| formula | unit cell, experimental |
|---|---|
| Gd2Fe23B3 (metastable cubic phase) | a = 14.11 Å |
| Cu5HoS4 (hexagonal) | a = 11.63 Å, c = 6.46 Å |
| AlP (F-43m, film, zinc blende, epitaxial on GaP, 298 K) | a = 5.463 Å |
| La0.7Nd0.3Fe11.2Si1.8 (Fm-3c, NaZn13 type) | a = 11.443 Å |
| H2 (P63/mmc, hcp) | a = 3.75 Å, c = 6.12 Å |
| DyRe2 (P63/mmc, MgZn2 type (C14)) | a = 5.386 Å, c = 8.792 Å |
| TaSe2 (6R) | a = 3.455 Å |
| MoN (Fm-3m, film, B1 (rock-salt), sputtered film) | a = 4.22 Å |
| CaBePO4(OH) (hydroxylherderite, P21/a setting) | a = 9.789 Å, b = 7.661 Å, c = 4.804 Å |
| BaFe12O19 (P63/mmc, M-type hexaferrite) | a = 5.889 Å, c = 23.268 Å |
| In (tetragonal) | a = 4.594 Å, c = 4.951 Å |
| Tl1.1Ba2Ca0.9Cu2.1O7.1 (tetragonal) | a = 3.851 Å, c = 12.728 Å |
| TaS2 (hexagonal, two-layer) | a = 3.31 Å, c = 12.1 Å |
| ZrSe2 (P-3m1, CdI2 type (C6)) | a = 3.8 Å, c = 6.19 Å |
| NaCrSe2 | a = 3.732 Å |
| NiFe0.5Cr1.5O4 (polycrystal, spinel, first sample, quenched, 298 K) | a = 8.311 Å |
| Ga3Sc5 (P63/mcm, Si3Mn5 type) | a = 8.067 Å, c = 6.036 Å |
| Fe0.7533Cr1.2467O3 (powder, γ (cubic), oxidised from 300 nm spinel) | a = 8.264 Å |
| Ca (P63/mmc, hcp, Mg type) | a = 3.99 Å |
| H2O2 (P41212, 110 K) | a = 4.016 Å, c = 7.855 Å |
| Pt3Y (Pm-3m, ordered Cu3Au type) | a = 4.075 Å |
| SmPd2Ge (YPd2Si type) | a = 7.501 Å, b = 6.996 Å, c = 5.673 Å |
| Ho2Co7B3 (P6/mmm, 298 K) | a = 5.022 Å |
| ZnAl2Te4 (I-4, defect chalcopyrite, structure assignment uncertain, 298 K) | a = 5.904 Å, c = 12.05 Å |